Researchers measured ThO2 (thorianite, mineral, specific gravity) and found that its density is 9.7 g/cm³. When ZnAl2S4 (Fd-3m, spinel) is measured, the density is 3.29 g/cm³. When Li2SO4(H2O) is measured, the density is 2.06 g/cm³. Researchers measured B2H6 (solid diborane, 90 K) and found that its density is 0.577 g/cm³. Researchers measured Al2(SO4)3(H2O)18 (290 K) and found that its density is 1.69 g/cm³. Researchers measured ZrO2 (P42/nmc, tetragonal) and found that its density is 5.86 g/cm³. When Ru is measured, the density is 12.48 g/cm³. When Na2HPO4(H2O)12 (Cc, monoclinic) is measured, the density is 1.52 g/cm³. Researchers measured MgSiO3 (protoenstatite, theoretical (X-ray) density) and found that its density is 3.1 g/cm³. Researchers measured NaAl(SO4)2(H2O)12 (Pa-3, sodium alum, measured specific gravity) and found that its density is 1.67 g/cm³. When Al2SiO5 (P-1, kyanite) is measured, the density is 3.62 g/cm³. When ZrO2 (P21/c, polycrystal, monoclinic, extrapolated to zero porosity) is measured, the density is 5.71 g/cm³. Researchers measured CdS (P63mc, greenockite, 298 K) and found that its density is 4.824 g/cm³. Researchers measured K6Ge2Se6 (directly measured) and found that its density is 3.23 g/cm³. When CuGaS2 is measured, the density is 4.45 g/cm³. Researchers measured WC (ceramic, hexagonal) and found that its density is 15.55 g/cm³. When Ho (P63/mmc, hcp, calculated from cell dimensions) is measured, the density is 8.764 g/cm³. When NaI is measured, the density is 3.67 g/cm³. When Hf (hcp, 293 K) is measured, the density is 13.1 g/cm³. Researchers measured Li2CeP2 (hexagonal, X-ray density) and found that its density is 3.45 g/cm³. Researchers measured FeSe (hexagonal, 298 K) and found that its density is 6.7 g/cm³. Researchers measured Mg6(Si8O20)(OH)4 (talc, specific gravity of mineral) and found that its density is 2.75 g/cm³. Researchers measured FeCO3 (siderite) and found that its density is 3.89 g/cm³. When PuGe2 (I41/amd, ThSi2 type, Ge-rich) is measured, the density is 10.98 g/cm³.